In the laboratory, SiO2 (at 589 nm, tridymite) shows a refractive index of 1.469.
According to lab measurements, Al2O3 (at 589 nm, corundum, single value listed) has a refractive index of 1.77.
According to lab measurements, CdS (P63mc, at 589 nm, greenockite, greatest principal value) has a refractive index of 2.529.
According to lab measurements, GaP (at 6500 nm) has a refractive index of 2.995.
According to lab measurements, AgI (at 659 nm, hexagonal, along c) has a refractive index of 2.2.
According to lab measurements, LiNbO3 (at 632.8 nm, Li-rich, Li/Nb = 0.996, vapour transport equilibrated, in the basal plane, 298 K) has a refractive index of 2.2878.
In the laboratory, Ca4Si3O10(H2O)2 (at 589 nm, trabzonite, greatest principal value) shows a refractive index of 1.64.
According to lab measurements, HgS has a refractive index of 2.85.